[measured] Pd (film, evaporated film, initial heat at zero coverage, for H2, 298 K): heat of adsorption = 27 kcal/mol
[measured] NiO (initial rapid chemisorption, for O2): heat of adsorption = 54 kcal/mol